composition & method & bulk modulus [GPa] \\
\hline
KCl (Fm-3m, NaCl structure, adiabatic, 298 K) & experiment & 17.4 \\
Gd (P63/mmc, hcp) & experiment & 35 \\
BaSe (isothermal, 298 K) & experiment & 39.6 \\
Fe2SiO4 (fayalite (olivine), adiabatic) & experiment & 137.6 \\
PuO2 & experiment & 178 \\
Na3KAl4Si4O16 (nepheline, adiabatic, 298 K) & experiment & 48.9 \\
AgBr & experiment & 44.03 \\
NaCl (Fm-3m, halite, adiabatic, 298 K) & experiment & 24.9 \\
MgO (Fm-3m, periclase, isothermal, 1800 K) & experiment & 117 \\
YbB6 (from elastic constants, 200 K) & experiment & 166 \\
Ni2SiO4 (Fd-3m, γ (spinel), isothermal, 298 K) & experiment & 214 \\
B6O & experiment & 180 \\
Rh (Fm-3m, fcc, adiabatic, 293 K) & experiment & 270 \\
Fe2SiO4 (Fd-3m, powder, spinel) & experiment & 212 \\
FeOOH (Pnma, goethite, second-order Birch-Murnaghan fit, K' fixed at 4, 0-32 GPa, 298 K) & experiment & 126 \\
MgAl2O4 (spinel, 298 K) & experiment & 192.2 \\
Ba2Si2TiO8 (fresnoite, adiabatic, 298 K) & experiment & 56.9 \\
Ti (isothermal) & experiment & 109.35 \\
Fe0.8Mn0.1Cd0.05In0.03PSe3 (R-3, low-pressure phase) & experiment & 55 \\
Fe0.808Co0.192 (pressure derivative assumed 4) & experiment & 169 \\
H2O (ice VII/VIII, Birch-Murnaghan, extrapolated to zero pressure, 265 K) & experiment & 21 \\
KF (cubic, derived from single-crystal elastic constants, 298 K) & experiment & 31.9 \\
Au (300 K) & experiment & 173.2 \\
SiC (β (cubic)) & experiment & 210 \\
Bi2S3 & experiment & 36.6 \\
Ge2Sb2Te5 (fcc (metastable), second-order Birch-Murnaghan fit, K' fixed at 4, 298 K) & experiment & 39 \\
Lu (P63/mmc, hcp) & experiment & 50 \\
KCl (isothermal, 298 K) & experiment & 17.4 \\
Re (P63/mmc, hcp, 298 K) & experiment & 364.6 \\
WC & experiment & 410 \\
SiC (P63mc, 4H, adiabatic, from measured elastic constants, 300 K) & experiment & 220 \\
Mg1.82Fe0.18SiO4 (Imma, wadsleyite, adiabatic) & experiment & 165.7 \\